Values from experiment

## ErRh2Si2
Measured results
magnetic order: antiferromagnetic

## GdBa2Cu3O7 (orthorhombic 123, Gd spins; oxygen content given only as 6+delta)
Measured results
magnetic order: antiferromagnetic

## TbSb (NaCl type)
Measured results
magnetic order: antiferromagnetic

## La0.95Sr0.05MnO3
Measured results
magnetic order: antiferromagnetic

## ThCo2Ge2 (I4/mmm, ThCr2Si2 type, Co moments only)
Measured results
magnetic order: ferromagnetic

## Mn3Cu0.85Ge0.15N (Pm-3m, powder, cubic antiperovskite)
Measured results
magnetic order: antiferromagnetic

## La2CuO4 (undoped, insulator)
Measured results
magnetic order: antiferromagnetic

## Fe2TiO4 (ulvöspinel)
Measured results
magnetic order: antiferromagnetic

## ZnMn2Se4 (Fd-3m, spinel)
Measured results
magnetic order: antiferromagnetic

## GdFe3 (R-3m, PuNi3 type)
Measured results
magnetic order: ferrimagnetic

## Fe2As (tetragonal)
Measured results
magnetic order: antiferromagnetic

## Tb0.3Y0.7Ag (cubic, commensurate and incommensurate components, finite correlation range)
Measured results
magnetic order: antiferromagnetic

## NiZn0.5FeTi0.5O4 (spinel)
Measured results
magnetic order: ferrimagnetic

## DyCl3(H2O)6
Measured results
magnetic order: ferromagnetic

## LuFeO3 (orthorhombic, canted)
Measured results
magnetic order: antiferromagnetic

## PrCo2Si2 (I4/mmm, body-centered tetragonal)
Measured results
magnetic order: antiferromagnetic

## LaMnO3 (perovskite, A type)
Measured results
magnetic order: antiferromagnetic

## TlYSr2Cu2O7
Measured results
magnetic order: antiferromagnetic

## FePS3 (bulk)
Measured results
magnetic order: antiferromagnetic

## BiFeO3 (R3c, perovskite, R3c, G-type, weak magnetization)
Measured results
magnetic order: antiferromagnetic

## UPt3 (coexists with superconductivity below Tc)
Measured results
magnetic order: antiferromagnetic

## CrCl3 (hexagonal)
Measured results
magnetic order: antiferromagnetic

## BaFe12O19 (ceramic, M-type hexaferrite)
Measured results
magnetic order: ferrimagnetic

## FePO4 (α)
Measured results
magnetic order: antiferromagnetic